Laboratory data

As measured, Au0.51Cd0.49 (for Cd, 713 to 823 K) is found to have an activation energy of diffusion of 130.6 kJ/mol.
As measured, Fe (Im-3m, α (bcc), for Ni, 973 to 1173 K) is found to have an activation energy of diffusion of 258 kJ/mol.
Al2O3 (high-temperature regime, crushed crystal, recalculated with BET surface area, for O) was studied experimentally, and its activation energy of diffusion equals 636 kJ/mol.
Fe (for V) was studied experimentally, and its activation energy of diffusion equals 244 kJ/mol.
As measured, KAl2(AlSi3O10)(OH)2 (muscovite, 4He, natural mineral, for He) is found to have an activation energy of diffusion of 87 kJ/mol.
As measured, Mg (for Mg, along c) is found to have an activation energy of diffusion of 134.8 kJ/mol.
SiO2 (β-quartz, nominally dry, for O) was studied experimentally, and its activation energy of diffusion equals 230 kJ/mol.
Fe (polycrystal, for Fe, 1298 to 1548 K) was studied experimentally, and its activation energy of diffusion equals 279.7 kJ/mol.